{"formula": "Ru (298 K)", "source": "measured", "standard entropy [J/(mol K)]": 29}
{"formula": "Tl2O (hexagonal, 298 K)", "source": "measured", "standard entropy [J/(mol K)]": 126}
{"formula": "Ni (Fm-3m, A1 (fcc), 298 K)", "source": "measured", "standard entropy [J/(mol K)]": 29.98}
{"formula": "BiNa3 (298 K)", "source": "measured", "standard entropy [J/(mol K)]": 160}